Measured properties

V3Sn (Pm-3n, A15, for V-V) was studied experimentally, and its bond length equals 2.5 Å.

ThS (Fm-3m, NaCl type, for Th-S) was studied experimentally, and its bond length equals 2.8 Å.

As measured, Ba1.14Mo8O16 (triclinic, Mo(1)-Mo(2), regular clusters, for Mo-Mo) is found to have a bond length of 2.6 Å.

EuCo2P2 (I4/mmm, ThCr2Si2 type, for Eu-Co) was studied experimentally, and its bond length equals 3.4 Å.

As measured, CoCl2(H2O)2 (C2/m, Cl(1) site, for Co-Cl, 298 K) is found to have a bond length of 2.5 Å.

As measured, Mn4S(BeSiO4)3 (helvite, tetrahedral Mn, for Mn-O) is found to have a bond length of 2.1 Å.

As measured, TlS (I4/mcm, synthetic, tetrahedral Tl(III) site, for Tl-S) is found to have a bond length of 2.6 Å.

As measured, Sc2Cl2N (P-3m1, 1T, for Sc-N) is found to have a bond length of 2.3 Å.

Na2Fe(SO4)2(OH)(H2O)3 (sideronatrite-2M, mean over FeO6 octahedron, for Fe-O) was studied experimentally, and its bond length equals 2 Å.

NiB (Cmcm, orthorhombic, CrB type, for Ni-Ni) was studied experimentally, and its bond length equals 2.6 Å.

As measured, ZnS (zincblende or wurtzite, for Zn-S) is found to have a bond length of 2.4 Å.

As measured, Al8FeMg3Si6 (hP18, Al(2) site, for Al-Fe) is found to have a bond length of 2.7 Å.

MnWO4 (P2/c, huebnerite, shortest of three distances, for Mn-O) was studied experimentally, and its bond length equals 2.1 Å.

BaZnSiO4 (P6322, hexagonal, mean for six-coordinated Ba(3) site, for Ba-O) was studied experimentally, and its bond length equals 2.7 Å.

SrZrO3 (Pm-3m, perovskite, for Sr-O) was studied experimentally, and its bond length equals 2.9 Å.

As measured, NaIO4 (I41/a, scheelite type, corrected for libration, for I-O) is found to have a bond length of 1.8 Å.